Reported measurements

Experiments find that Ti3Sb (Pm-3n, A15, for Ti-Ti) has a bond length of 2.61 Å.

Experiment gives Bi (rhombohedral, arsenic type, for Bi-Bi) a bond length of 3.1 Å.

Experiments find that Nb3Cl8 (within metal cluster, for Nb-Nb) has a bond length of 2.81 Å.

Experiment gives Ce(Fe0.90Al0.10)13 (amorphous, for Ce-Fe) a bond length of 3.06 Å.

Experiment gives Lu3Fe5O12 (Ia-3d, garnet, octahedral site, for Fe-O) a bond length of 2.033 Å.

Experiments find that CaCO3 (Pnma, aragonite, shorter of two distinct C-O distances, for C-O) has a bond length of 1.2772 Å.

Experiment gives GaSb (crystalline, for Ga-Sb) a bond length of 2.638 Å.

Experiment gives (NH4)2Cu(SO4)2(H2O)6 (axial Cu-O in apparently compressed CuO6 octahedron, for Cu-O) a bond length of 1.97 Å.

Experiment gives RuB2 (oP6, for B-Ru) a bond length of 2.165 Å.

Experiment gives Eu5Sn3S12 (Pmc21, shortest bond at Eu(4) site, for Eu-S) a bond length of 2.983 Å.

Experiment gives NaCu(CN)2(H2O)2 (within the polymeric chain, for C-N) a bond length of 1.14 Å.

Experiments find that RuO2 (P42/mnm, rutile, two equal bonds of MX6 octahedron, for Ru-O) has a bond length of 1.942 Å.

Experiments find that LaMnO3 (Pnma, perovskite, Mn-O1, for Mn-O) has a bond length of 1.968 Å.

Experiments find that WC (hexagonal, for W-C) has a bond length of 2.2 Å.

Experiments find that RhP2 (P21/c, arsenopyrite type, shorter, bonding metal-metal distance, for Rh-Rh, 298 K) has a bond length of 2.68 Å.

Experiments find that GaS (hexagonal layer structure, for Ga-Ga) has a bond length of 2.45 Å.

Experiment gives NaNO2 (Imm2, III, refinement including rotational motion, for Na-O, 423 K) a bond length of 2.505 Å.

Experiments find that CaAl2Si2O8 (anorthite, mean of four bonds, tetrahedral Al site 0z00, for Al-O) has a bond length of 1.747 Å.

Experiment gives UAlCo (P-62m, Fe2P type, for U-U) a bond length of 3.53 Å.

Experiments find that K3Co(CN)6 (for Co-C) has a bond length of 1.89 Å.

Experiments find that Rb2BeF4 (γ, Rb(I) site, mean of 6 neighbours, for Rb-F) has a bond length of 2.97 Å.

Experiments find that KSb (for Sb-Sb) has a bond length of 2.88 Å.

Experiment gives La2CuO4 (distorted K2NiF4 type, equatorial, approximate, for Cu-O) a bond length of 1.9 Å.

Experiment gives CuMn2O4 (Fd-3m, for Mn-O) a bond length of 1.95 Å.